Experimental results

According to lab measurements, Si (Fd-3m, diamond cubic, 300 K) has a linear thermal expansion coefficient of 2.616 10⁻⁶/K. According to lab measurements, SiO2 (β1 tridymite, mean from 25 C, includes α-β1 transition, 298 to 436 K) has a linear thermal expansion coefficient of 27.5 10⁻⁶/K. According to lab measurements, Sb has a linear thermal expansion coefficient of 10.6 10⁻⁶/K. According to lab measurements, LuVO4 (I41/amd, approximate literature average, along c) has a linear thermal expansion coefficient of 11 10⁻⁶/K. According to lab measurements, MoC has a linear thermal expansion coefficient of 5.76 10⁻⁶/K. According to lab measurements, BN (polycrystal, CVD, perpendicular to layers, to about 900 C, along c) has a linear thermal expansion coefficient of 24 10⁻⁶/K. In the laboratory, MgF2 (along c, 800 K) shows a linear thermal expansion coefficient of 20.24 10⁻⁶/K. According to lab measurements, TiC (face centered cubic, 293 to 2273 K) has a linear thermal expansion coefficient of 9.1 10⁻⁶/K. In the laboratory, LiCaAlF6 (Cr-doped, along a, 298 K) shows a linear thermal expansion coefficient of 22 10⁻⁶/K. In the laboratory, Ti3SiC2 (312 MAX phase, along c) shows a linear thermal expansion coefficient of 9.7 10⁻⁶/K. In the laboratory, Hf (averaged over directions, 600 K) shows a linear thermal expansion coefficient of 7.11 10⁻⁶/K. In the laboratory, CaF2 (polycrystal, cast) shows a linear thermal expansion coefficient of 21.2 10⁻⁶/K. According to lab measurements, WSi2 has a linear thermal expansion coefficient of 9 10⁻⁶/K. In the laboratory, Al (473 K) shows a linear thermal expansion coefficient of 25.7 10⁻⁶/K. In the laboratory, AlN (P63mc, ceramic, wurtzite, hot-pressed, 300 to 1273 K) shows a linear thermal expansion coefficient of 5.64 10⁻⁶/K. In the laboratory, Ni3Si (film, average for polycrystalline thin film) shows a linear thermal expansion coefficient of 9 10⁻⁶/K. In the laboratory, Be (along c, 291 to 493 K) shows a linear thermal expansion coefficient of 10.4 10⁻⁶/K. In the laboratory, TiO2 (P42/mnm, rutile) shows a linear thermal expansion coefficient of 8.8 10⁻⁶/K. In the laboratory, GdVO4 (I41/amd, zircon, along c, 298 to 813 K) shows a linear thermal expansion coefficient of 8.92 10⁻⁶/K. According to lab measurements, (Zr0.7Nb0.3)Fe2 (annealed) has a linear thermal expansion coefficient of -2 10⁻⁶/K. According to lab measurements, MgCr2O4 (picrochromite, 373 to 473 K) has a linear thermal expansion coefficient of 5.8 10⁻⁶/K. In the laboratory, ZnS (F-43m, zincblende, 298 K) shows a linear thermal expansion coefficient of 6.5 10⁻⁶/K. According to lab measurements, GaSb (cubic, 300 K) has a linear thermal expansion coefficient of 6.1 10⁻⁶/K. According to lab measurements, SrMo0.9Co0.1O3 (perovskite, oxygen-deficient, in air, 573 to 1123 K) has a linear thermal expansion coefficient of 13.4 10⁻⁶/K. In the laboratory, Ti (commercial purity, 293 to 1073 K) shows a linear thermal expansion coefficient of 10.1 10⁻⁶/K. In the laboratory, Au (approximate) shows a linear thermal expansion coefficient of 13 10⁻⁶/K. According to lab measurements, Pb (chemical lead, 291 to 373 K) has a linear thermal expansion coefficient of 29.3 10⁻⁶/K. In the laboratory, MnCo2O4 (spinel, 1073 K) shows a linear thermal expansion coefficient of 9.7 10⁻⁶/K. According to lab measurements, Cu (800 K) has a linear thermal expansion coefficient of 20.09 10⁻⁶/K. According to lab measurements, Zr0.9Fe0.1V1.9Mo0.1O7 (ceramic, cubic, 450 to 700 K) has a linear thermal expansion coefficient of -2.21 10⁻⁶/K. According to lab measurements, Cu (293 to 1073 K) has a linear thermal expansion coefficient of 19.3 10⁻⁶/K. In the laboratory, Si3N4 (amorphous, film, 298 K) shows a linear thermal expansion coefficient of 4 10⁻⁶/K.